Measured properties

Experiment gives Al2SiO5 (kyanite (disthene)) a density of 3.6 g/cm³.

Experiments find that MgCr2O4 (spinel, specific gravity) has a density of 4.39 g/cm³.

Experiment gives H2SeO4 (288 K) a density of 2.95 g/cm³.

Experiment gives Ca(UO2AsO4)2(H2O)10 (uranospinite) a density of 3.25 g/cm³.

Experiment gives ZnSe (F-43m, stilleite, calculated from X-ray cell) a density of 5.27 g/cm³.

Experiment gives Al2Si2O5(OH)4 (kaolinite, from specific gravity) a density of 2.6 g/cm³.

Experiments find that Mg2SiO4 (Pnma, olivine, from X-ray cell) has a density of 3.227 g/cm³.

Experiment gives SiO2 (β-tridymite) a density of 2.24 g/cm³.

Experiments find that BaFe12O19 has a density of 5.28 g/cm³.

Experiment gives CaMg(CO3)2 (R-3, dolomite, from specific gravity) a density of 2.87 g/cm³.

Experiment gives K2Cd(CN)4 (cubic) a density of 1.85 g/cm³.

Experiment gives Al2O3 (hexagonal) a density of 3.9 g/cm³.

Experiment gives MnAl(PO4)(OH)2(H2O) (eosphorite, calculated from cell) a density of 3.12 g/cm³.

Experiments find that MgCO3 (R-3c, magnesite, specific gravity, calculated from cell) has a density of 3.009 g/cm³.

Experiments find that NiS has a density of 5.3 g/cm³.

Experiment gives BaMnF4 (Cmc21, orthorhombic) a density of 4.72 g/cm³.